{"formula": "Sc(ReO4)3 (triclinic)", "source": "measured", "unit cell": "a = 8 Å, b = 7.75 Å, c = 22.5 Å"}
{"formula": "CuPbBi11S18 (orthorhombic)", "source": "measured", "unit cell": "a = 11.322 Å, b = 33.504 Å, c = 3.987 Å"}
{"formula": "MnSe (Fm-3m, alpha, NaCl type)", "source": "measured", "unit cell": "a = 5.461 Å"}
{"formula": "K2Se (Fm-3m, antifluorite)", "source": "measured", "unit cell": "a = 7.692 Å"}